Q: What piezoelectric coefficient d25 has been measured for SiO2 (α-quartz, right-handed quartz)?
A: 0.67 pC/N.

Q: What piezoelectric coefficient d25 has been measured for SiO2 (quartz)?
A: 0.67 pC/N.